Measurements on ZnO0.3S0.7 (film) yield a band gap of 3.0 eV. Measurements on MgF2 (approximate onset of band-to-band transitions, above 11.8 eV exciton band, optical absorption) yield a band gap of 13.0 eV. By experiment, one obtains for AgBr (50 K) a band gap of 2.7 eV. Measurements on GaAs (n-type Si-doped substrate, band-gap emission peak, photoluminescence, 100 K) yield a band gap of 1.5 eV.